## YH2 (Fm-3m, fluorite)
Experimental results
unit cell: a = 5.2 Å

## LaFe12B6 (R-3m, SrNi12B6 type, 298 K)
Experimental results
unit cell: c = 7.607 Å

## GeSe (Fm-3m, high-temperature cubic B1)
Experimental results
unit cell: a = 5.73 Å

## TlBi (Pm-3m, CsCl type (B2))
Experimental results
unit cell: a = 3.99 Å

## NpP2O7 (α, cubic)
Experimental results
unit cell: a = 8.586 Å

## PuOI (P4/nmm, PbFCl type)
Experimental results
unit cell: a = 4.042 Å, c = 9.169 Å

## MnAu (orthorhombic)
Experimental results
unit cell: a = 3.146 Å, b = 3.182 Å, c = 3.291 Å

## LiYMo3O8 (P3m1, powder)
Experimental results
unit cell: a = 5.781 Å, c = 5.153 Å

## Be2.4Cu (Fd-3m, C15)
Experimental results
unit cell: a = 5.94 Å

## PdGe (MnP type (B31), Pbnm setting)
Experimental results
unit cell: a = 6.259 Å, b = 5.782 Å, c = 3.481 Å

## PuPt (CrB type)
Experimental results
unit cell: a = 3.816 Å, b = 10.694 Å, c = 4.428 Å

## Zr4C2S2 (P63/mmc, hexagonal)
Experimental results
unit cell: a = 3.4 Å, c = 12.11 Å